Task: give the experimental result for CrN (298 K).
Answer: standard entropy 8.9 cal/(mol K)

Q: What standard entropy has been measured for MgCl2(H2O)4 (298 K)?
A: 63.1 cal/(mol K).

Task: give the experimental result for YH2 (298 K).
Answer: standard entropy 9.175 cal/(mol K)

Q: What standard entropy has been measured for WCl6 (298 K)?
A: 57 cal/(mol K).

Q: What standard entropy has been measured for TiB2 (298 K)?
A: 6.8 cal/(mol K).

Task: give the experimental result for La2O3 (includes estimated low-temperature extrapolation, 298.15 K).
Answer: standard entropy 30.58 cal/(mol K)

Q: What standard entropy has been measured for Cr2(SO4)3?
A: 64.5 cal/(mol K).

Q: What standard entropy has been measured for SiC (298 K)?
A: 3.97 cal/(mol K).

Q: What standard entropy has been measured for Hg2Br2 (298 K)?
A: 52.28 cal/(mol K).

Task: give the experimental result for Ce2S3 (298 K).
Answer: standard entropy 43.1 cal/(mol K)

Q: What standard entropy has been measured for CaAl2O4 (298 K)?
A: 27.25 cal/(mol K).

Q: What standard entropy has been measured for As2O3 (arsenolite, 298 K)?
A: 25.6 cal/(mol K).